Values from experiment

According to lab measurements, Pr0.5Dy0.5Fe9 (P6/mmm, CaCu5 type, nanostructured, ball milled and annealed at 600 C) has a Curie temperature of 341 K.
According to lab measurements, La0.65Sr0.3Ce0.05MnO3 (rhombohedral) has a Curie temperature of 360 K.
According to lab measurements, Lu2Fe14B has a Curie temperature of 549 K.
According to lab measurements, HoNi4B has a Curie temperature of 6.2 K.
In the laboratory, Cr5S6 (polycrystal, NiAs type with ordered vacancies, ferrimagnetic Curie point, sample CrS1.194) shows a Curie temperature of 305 K.
According to lab measurements, FePd (P4/mmm, CuAu type, ordered state) has a Curie temperature of 749 K.
In the laboratory, FeCoAs shows a Curie temperature of 300 K.
In the laboratory, YFe10V2 (I4/mmm, ThMn12 type) shows a Curie temperature of 540 K.
According to lab measurements, Tb2Sn2O7 (pyrochlore, canted ferromagnetic ordered spin-ice state, coexisting with slow fluctuations) has a Curie temperature of 0.87 K.
In the laboratory, La0.95Ba0.05MnO3 (approximate, nearly stoichiometric) shows a Curie temperature of 160 K.
According to lab measurements, Gd3Fe5O12 (Ia-3d, garnet, ferrimagnetic ordering, printed as Neel temperature) has a Curie temperature of 564 K.
According to lab measurements, Ho0.75Pr0.25Al2 (in 19 kOe field) has a Curie temperature of 40 K.
According to lab measurements, ErFe10Mo2 (I4/mmm, ThMn12 type) has a Curie temperature of 310 K.
According to lab measurements, Fe1.9Ni0.1P has a Curie temperature of 343 K.
In the laboratory, CoPt (partially ordered by annealing) shows a Curie temperature of 780 K.
According to lab measurements, CoFe2O3F (Fd-3m, spinel) has a Curie temperature of 746 K.
In the laboratory, Ni2MnSb (L21) shows a Curie temperature of 365 K.
In the laboratory, La(Fe0.88Si0.12)13 shows a Curie temperature of 195 K.
According to lab measurements, Ag0.5In0.5Cr2Se4 has a Curie temperature of 50 K.
In the laboratory, Pt0.9901Co0.0099 shows a Curie temperature of 6.8 K.
According to lab measurements, La0.67Ba0.33Mn0.97Sb0.03O3 has a Curie temperature of 316 K.
In the laboratory, NdFe12B6 (R-3m, rhombohedral) shows a Curie temperature of 230 K.
According to lab measurements, PrNi3 has a Curie temperature of 20 K.
In the laboratory, Sr1.4La0.4Ba0.2FeMoO6 (Fm-3m, polycrystal, cubic double perovskite) shows a Curie temperature of 414 K.